Laboratory data

| formula | superconducting temperature [K], experimental |
|---|---|
| YBa2Cu3O6.5 (orthorhombic) | 50 |
| La1.85Sr0.15CuO4 (I4/mmm, oxygen content 4-delta) | 40 |
| Cu0.5C0.5Ba2Ca3Cu4O11 (polycrystal) | 117 |
| Ta3Sn (Pm-3n, A15) | 5.8 |
| BaBi0.25Pb0.75O3 (perovskite) | 12 |
| Nb3Sn (film, diffusion layer on niobium formed at 1250 C) | 18 |
| Bi2Sr2CaCu2O8 (Bi-2212, optimally hole-doped, approximate value) | 92 |
| MoC (maximum reported value) | 9.3 |
| Ti0.95Ir0.05 (bcc, homogenized at 1400 C) | 2.7 |
| RbCs2C60 | 32 |
| YBa2Cu3O6.6 (film, zero resistance, 40 nm film on YSZ, vacuum annealed, oxygen content estimated from XRD) | 54 |
| HgBa2Ca3Cu4O10 (Hg-1234, ideal formula) | 125 |